## Na (Im-3m, bcc)
Measured results
heat of fusion: 2.598 kJ/mol

## Tl4SiS4
Measured results
heat of fusion: 26 kJ/mol

## N2 (β (hexagonal))
Measured results
heat of fusion: 0.721 kJ/mol

## Cu2S (γ)
Measured results
heat of fusion: 10.878 kJ/mol